Measured properties

Q: What elastic constant C12 has been measured for CaMgSi2O6 (diopside)?
A: 77 GPa.

Q: What elastic constant C12 has been measured for Pb (Fm-3m, fcc, 600.5 K)?
A: 37.6 GPa.